By experiment, one obtains for LaMg3 (298 K) a formation enthalpy of -12.9 kcal/mol. Measurements on CaF2 (298 K) yield a formation enthalpy of -291.5 kcal/mol. By experiment, one obtains for KOH a formation enthalpy of -102.76 kcal/mol. By experiment, one obtains for SrS (298 K) a formation enthalpy of -108.3 kcal/mol. Measurements on NaClO4 yield a formation enthalpy of -92.2 kcal/mol. Measurements on Mn4Al11 (298 K) yield a formation enthalpy of -56.1 kcal/mol. By experiment, one obtains for OsO4 (white, 298 K) a formation enthalpy of -92.2 kcal/mol. Measurements on Hg(ONC)2 (298 K) yield a formation enthalpy of 64 kcal/mol. By experiment, one obtains for KCN (298 K) a formation enthalpy of -28.1 kcal/mol. Measurements on CaO (Fm-3m, rock-salt, 298 K) yield a formation enthalpy of -151.9 kcal/mol. By experiment, one obtains for HgS (cinnabar (red)) a formation enthalpy of -13.9 kcal/mol. Measurements on BaHAsO4(H2O) (298 K) yield a formation enthalpy of -412.6 kcal/mol. Measurements on AuI (298 K) yield a formation enthalpy of 0.2 kcal/mol. Measurements on SrSiO3 (298 K) yield a formation enthalpy of -371.2 kcal/mol. Measurements on UBr3Cl (relative to gaseous Br2 or I2, inferred from tabulated entropies, 298 K) yield a formation enthalpy of -220.1 kcal/mol. Measurements on Ce2O3 (La2O3 type, 298 K) yield a formation enthalpy of -435.4 kcal/mol. Measurements on Sb2S3 (291 K) yield a formation enthalpy of -35.7 kcal/mol. By experiment, one obtains for As2O3 (298 K) a formation enthalpy of -156.15 kcal/mol. Measurements on RbO2 (298 K) yield a formation enthalpy of -63.1 kcal/mol. Measurements on UOBr2 (298 K) yield a formation enthalpy of -240.2 kcal/mol. By experiment, one obtains for LiBr (298 K) a formation enthalpy of -83.7 kcal/mol. By experiment, one obtains for AuI a formation enthalpy of 0.3 kcal/mol. By experiment, one obtains for SrO2 (298 K) a formation enthalpy of -154 kcal/mol. By experiment, one obtains for UO2(NO3)2(H2O)2 (298 K) a formation enthalpy of -480 kcal/mol. By experiment, one obtains for ThOF2 (298 K) a formation enthalpy of -401 kcal/mol. By experiment, one obtains for NaCNS (thiocyanate, 298 K) a formation enthalpy of -41.73 kcal/mol. By experiment, one obtains for RbMnCl3 (P63/mmc, hexagonal, hexagonal BaTiO3 type, 298 K) a formation enthalpy of -224.7 kcal/mol. By experiment, one obtains for TaC0.485 (298 K) a formation enthalpy of -22.9 kcal/mol. By experiment, one obtains for Zn3Cu2 (298 K) a formation enthalpy of -16 kcal/mol. Measurements on SiO (amorphous) yield a formation enthalpy of -103 kcal/mol. By experiment, one obtains for Cu3Sn a formation enthalpy of -8 kcal/mol. Measurements on Ca3Bi2 (298 K) yield a formation enthalpy of -126 kcal/mol.